Values from experiment

In the laboratory, Al3Nb (I4/mmm, D022) shows a unit cell of a = 3.844 Å, c = 8.605 Å. In the laboratory, Fe2SiO4 (Fd-3m, γ (spinel), 296 K) shows a unit cell of a = 8.234 Å. In the laboratory, GdFe6Ge6 (YCo6Ge6 type) shows a unit cell of a = 5.118 Å, c = 4.056 Å. In the laboratory, NbH1.01 (powder, cubic, milled in hydrogen) shows a unit cell of a = 3.439 Å. According to lab measurements, MnSO4 (powder, α) has a unit cell of b = 8.04 Å. According to lab measurements, Ca2B2O5 (monoclinic) has a unit cell of a = 11.5 Å, b = 5.16 Å, c = 7.2 Å. According to lab measurements, SiO2 (P4232, melanophlogite, 298 K) has a unit cell of a = 13.402 Å. According to lab measurements, MnSb (P63/mmc, film, NiAs type, sputtered film after isothermal oven annealing, out-of-plane diffraction) has a unit cell of a = 4.16 Å, c = 5.84 Å. According to lab measurements, KAlSi3O8 (microcline) has a unit cell of a = 8.574 Å, b = 12.981 Å, c = 7.222 Å. According to lab measurements, La6.16Sr1.84Cu7.66O20 (P4/mbm) has a unit cell of a = 10.747 Å, c = 3.863 Å. In the laboratory, Bi3.75Sm0.25Ti3O12 (powder, orthorhombic) shows a unit cell of a = 5.408 Å, b = 5.428 Å, c = 32.798 Å. According to lab measurements, K2PbCu(NO2)6 (orthorhombic, 276 K) has a unit cell of a = 10.741 Å, b = 10.734 Å, c = 10.538 Å. In the laboratory, KSH (B22) shows a unit cell of a = 4.96 Å, c = 9.95 Å. According to lab measurements, Li80Ba39N9 (I-42m, 293 K) has a unit cell of a = 16.076 Å, c = 32.267 Å. According to lab measurements, Y6Al3.33S14 (Ce6Al3.33S14 type) has a unit cell of a = 9.58 Å, c = 6.07 Å. In the laboratory, KB6 (Pm-3m, CaB6 type, 300 K) shows a unit cell of a = 4.232 Å. According to lab measurements, Zr has a unit cell of a = 3.232 Å, c = 5.147 Å. In the laboratory, PbTe (Fm-3m, rock-salt, 298 K) shows a unit cell of a = 6.46 Å. In the laboratory, Mg6Al2(CO3)(OH)16(H2O)4 (hydrotalcite) shows a unit cell of a = 3.07 Å, c = 23.12 Å. In the laboratory, Rb2PtBr6 (Fm-3m, powder, K2PtCl6 type, cubic) shows a unit cell of a = 10.41 Å. In the laboratory, Al10Fe3Ni (hexagonal) shows a unit cell of a = 7.688 Å. In the laboratory, NaCa4Al9Si27O72(H2O)24 (heulandite) shows a unit cell of b = 17.95 Å, c = 7.435 Å. In the laboratory, LiTbF4 shows a unit cell of a = 5.181 Å, c = 10.873 Å. According to lab measurements, FeSb2 (marcasite type) has a unit cell of c = 6.55 Å. In the laboratory, Cs3Cr2Br9 (P63/mmc) shows a unit cell of a = 7.51 Å, c = 18.68 Å. According to lab measurements, RbHoP2O7 (NaFeP2O7 (I) type) has a unit cell of a = 7.695 Å, b = 10.936 Å, c = 8.657 Å. According to lab measurements, SiO2 (W modification, orthorhombic, fibrous) has a unit cell of a = 4.72 Å, b = 5.16 Å, c = 8.36 Å. According to lab measurements, La1.6Sr0.4NiO3.47 (powder, oxygen-deficient K2NiF4 type) has a unit cell of a = 3.873 Å, b = 3.724 Å, c = 12.767 Å. According to lab measurements, NaAgF4 (I4/mcm, powder, KBrF4 type) has a unit cell of a = 5.54 Å, c = 10.56 Å. In the laboratory, ZnSO4 (F-43m, cubic high-temperature form, high-temperature form, 740 C) shows a unit cell of a = 7.18 Å. According to lab measurements, NdFe0.67Ge1.33 (P6/mmm, AlB2 type) has a unit cell of a = 4.174 Å, c = 4.163 Å. In the laboratory, Pb6Sb14S27 (zinkenite) shows a unit cell of a = 44.14 Å, c = 8.62 Å.